Measured properties

| composition | Néel temperature [K], experimental |
|---|---|
| Gd0.6Y0.4 (P63/mmc, hcp, becomes ferromagnetic at lower temperature) | 196 |
| Ca2RuO4 (field-altered crystal, weak ferromagnet) | 135 |
| MnS (β) | 110 |
| TbMnO3 (Mn sublattice ordering) | 42 |